| Compound | Eg (eV) |
|---|---|
| ZnS | 3.67 |
| Zn0.5Mg0.5Ga2O4 | 4.75 |